{"formula": "Zn (for Zn, along c, 513 to 683 K)", "source": "experimental", "activation energy of diffusion [eV]": 0.94534}
{"formula": "Ge (for Li)", "source": "experimental", "activation energy of diffusion [eV]": 0.5117}
{"formula": "CaF2 (Fm-3m, fluorite, extrinsic, for Ca)", "source": "experimental", "activation energy of diffusion [eV]": 1.7}
{"formula": "Mg (P63/mmc, hcp, for Mg, 775 to 906 K)", "source": "experimental", "activation energy of diffusion [eV]": 1.432}
{"formula": "V (average of experimental values, interstitial solute, for N)", "source": "experimental", "activation energy of diffusion [eV]": 1.5}
{"formula": "Fe (Fm-3m, fcc, for C)", "source": "experimental", "activation energy of diffusion [eV]": 1.4267}
{"formula": "Cu (for Cu)", "source": "experimental", "activation energy of diffusion [eV]": 2.141}
{"formula": "SiO2 (amorphous, film, 18O-16O interdiffusion of network oxygen, for O)", "source": "experimental", "activation energy of diffusion [eV]": 4.7}